Values from experiment

[measured] LiF (Fm-3m, NaCl type): Debye temperature = 449 °C
[measured] Si: Debye temperature = 370 °C